Measured properties

MnO (manganosite, 298 K) by measurement -> elastic constant C44 79 GPa
CsF (300 K) by measurement -> elastic constant C44 7.75 GPa
Al (Fm-3m, A1, adiabatic, 298 K) by measurement -> elastic constant C44 28.32 GPa
Ca5(PO4)3F (fluoroapatite) by measurement -> elastic constant C44 42.5 GPa
CaF2 (cubic, 298 K) by measurement -> elastic constant C44 35.8 GPa
InP (cubic, 298 K) by measurement -> elastic constant C44 46 GPa
Co2SiO4 (300 K) by measurement -> elastic constant C44 46.7 GPa
Mg (P63/mmc, hcp, 160 K) by measurement -> elastic constant C44 17.68 GPa
Si (Fd-3m, diamond, 293 K) by measurement -> elastic constant C44 79.57 GPa
NaCl (298 K) by measurement -> elastic constant C44 12.9 GPa
Fe (Im-3m, α, bcc, 300 K) by measurement -> elastic constant C44 116.6 GPa
Cd (adiabatic, 298 K) by measurement -> elastic constant C44 20.3 GPa
H2O (hexagonal ice, 257 K) by measurement -> elastic constant C44 3.09 GPa
Ti0.7678Nb0.1648Ta0.0338Zr0.0336 (Im-3m, β (bcc), composition converted from wt%) by measurement -> elastic constant C44 35.8 GPa
Pd by measurement -> elastic constant C44 72 GPa
Mo (cubic, 298 K) by measurement -> elastic constant C44 110 GPa
Y (75 K) by measurement -> elastic constant C44 26.56 GPa
Al by measurement -> elastic constant C44 27.6 GPa
InP (300 K) by measurement -> elastic constant C44 44.2 GPa
NaCl (halite, 500 K) by measurement -> elastic constant C44 12.14 GPa
TiO2 (P42/mnm, rutile) by measurement -> elastic constant C44 120 GPa
CaSO4 (anhydrite) by measurement -> elastic constant C44 32.5 GPa
CuZn (Pm-3m, B2, 298 K) by measurement -> elastic constant C44 82 GPa
KBr (298 K) by measurement -> elastic constant C44 5.08 GPa
Si (adiabatic, 298 K) by measurement -> elastic constant C44 79.619 GPa
GaAs (F-43m, zincblende, adiabatic, 298 K) by measurement -> elastic constant C44 59.44 GPa
CaF2 (Fm-3m, fluorite, 298 K) by measurement -> elastic constant C44 33.9 GPa
LiGaO2 (orthorhombic, point group mm2) by measurement -> elastic constant C44 57.1 GPa
Ba (Im-3m, W type (bcc)) by measurement -> elastic constant C44 9.5 GPa
SiC (α) by measurement -> elastic constant C44 170 GPa
CdTe (F-43m, zinc blende) by measurement -> elastic constant C44 19.6 GPa
ZnSe by measurement -> elastic constant C44 40 GPa